Measured properties

compound	density (lab-measured) [g/cm³]
SiO2 (α-cristobalite (high, cubic), high-temperature form, stable 1470-1723 C)	2.23
InP	4.81
NbBe12	3
Cd (specific gravity)	8.642
H2 (hexagonal, solid hydrogen, below 14.0 K)	0.088
RhI3	6.4
RuS2 (Pa-3, pyrite, 298 K)	6.248
CuSO4(H2O)5 (specific gravity relative to water)	2.3
Lu2O3 (cubic, theoretical density)	9.423
NH2SO3H	2.1
TiP	4.27
Pb5(GeO4)(VO4)2 (293 K)	7.15
NaMnPO4 (Pnma, natrophilite, olivine type, measured specific gravity, natural mineral)	3.41
LaN (cubic)	6.9
In (fct, 293 K)	7.3
Ce (293 K)	6.71
FeV2O4 (Fd-3m, spinel)	4.89
Ti0.9V0.1C0.5 (fcc)	4.551
(NH4)2SO4 (303 K)	1.7637
TbAl3 (hexagonal)	5.124
VCl2 (P-3m1, CdI2 type, 293 K)	3.09
K2Ti6O13 (298 K)	3.3
Na2S (288 to 298 K)	1.85
NiS (millerite, specific gravity of mineral)	5.5
Cu2S (P21/c, chalcocite, X-ray density)	5.789
Sn2Bi2Se5 (orthorhombic, calculated from X-ray cell)	6.7046
Nb2SnC (211 MAX phase, theoretical density from lattice parameters)	8.4
SnO2 (cassiterite, gem-quality mineral)	6.99
Ca3Mn4(PO4)4(OH)6(H2O)3 (robertsite)	3.17
Na3Nd(PO4)2 (Pca21, orthorhombic)	3.87
Ga2O3 (C2/m, β)	5.95
NdCl3(H2O)6	2.28